Laboratory data

composition, source, refractive index
"UO2(NO3)2(H2O)6 (orthorhombic, yellow light, middle principal value)", measured, 1.4967
"CuSO4(H2O)5 (at 589 nm, chalcanthite, single listed value)", measured, 1.54
"Li2Si2O5 (Cc, at 589 nm, greatest principal value)", measured, 1.558
CdS, measured, 2.32
"Ca5(PO4)3Cl (P63/m, at 589 nm, chlorapatite, hexagonal, in the basal plane)", measured, 1.667
"ZnS (polycrystal, infrared window material)", measured, 2.26
"MgAlBO4 (Pnma, at 589 nm, sinhalite, least principal value)", measured, 1.668
"BaFe3(AsO4)2(OH)5(H2O) (at 589 nm, dussertite, Algeria material, along c)", measured, 1.85
SiO (at 400 nm), measured, 2.2
"Al2SiO5 (Pnnm, at 589 nm, andalusite, least principal value)", measured, 1.634
"SiO2 (amorphous, at 532 nm, fused silica)", measured, 1.4607
"(N2H4)2(H2GeF6) (at 589 nm, monoclinic, middle principal value)", measured, 1.46
"CaAl2Si7O18(H2O)6 (at 589 nm, heulandite, single value)", measured, 1.48
"ZnAs2O4 (at 589 nm, leiteite, middle principal value)", measured, 1.88
"Fe (at 446 nm, 45° angle of incidence, magneto-optic measurement, 298 K)", measured, 1.98
"Na2ZrSi3O9(H2O)2 (at 589 nm, catapleite, monoclinic, middle principal value)", measured, 1.5921
"Ta2O5 (film, at 700 nm)", measured, 2.13
"Na(UO2)(PO4)(H2O)4 (P4/nmm, at 589 nm, sodium autunite, in the basal plane)", measured, 1.578
"H2(UO2)2(AsO4)2(H2O)8 (at 589 nm, troegerite, in the basal plane)", measured, 1.612
"Sr5(PO4)3F (at 589 nm, in the basal plane)", measured, 1.621
"S (at 467 nm, α, orthorhombic, middle principal value)", measured, 2.094
"LiNb0.08Ta0.92O3 (at 800 nm, along c, 293 K)", measured, 2.1604
"SrCl2(H2O)6 (P321, at 589 nm, trigonal, along c)", measured, 1.4856
"Al2O3 (at 60132 nm, sapphire, in the basal plane)", measured, 3.1921